Reported measurements

| compound | Debye temperature [K], measured |
|---|---|
| KCl (from sound velocities, elastic) | 240 |
| Rb (approximate value) | 61 |
| YNi2B2C (calorimetric) | 533 |
| Be (fit at T near theta/2, calorimetric) | 940 |
| Ca (fitted to heat capacity curve, calorimetric) | 226 |
| Cs (from about half the Debye temperature up to it, calorimetric) | 46 |
| Na (value at absolute zero) | 157 |
| NaCl (rock salt, calorimetric) | 284 |
| Na (approximate, rounded value) | 160 |
| Pt (fcc) | 230 |
| CaMnO3 (from low-temperature T^3 term, 3 to 10 K, calorimetric) | 490 |
| NbC0.5 (orthorhombic, calorimetric) | 662 |
| Sn0.8Ge0.2Te (Fm-3m, powder, NaCl type, effective value for Sn atoms, cubic phase, p-type) | 130 |
| PbSe (Fm-3m, cubic NaCl, three-dimensional Debye fit, 50 K to room temperature, calorimetric) | 150 |
| Ba8Cu16P30 (powder, type-I clathrate, diffraction) | 375 |
| Pt (representative value) | 225 |
| AuIn2 | 187 |
| EuTe (Fm-3m, NaCl type, diffraction, 298 K) | 134 |
| Cd (non-cubic crystal, approximate average value, calorimetric) | 155 |
| YAl3(BO3)4 (approximate, from specific heat at 1.5-25 K, calorimetric) | 820 |
| Y3Ga5O12 (Ia-3d, garnet) | 584.5 |
| Pb (calorimetric, 0 K) | 102 |
| Ag (bulk value, not surface) | 225 |
| Ge (Fd-3m, diamond, 0 K) | 378 |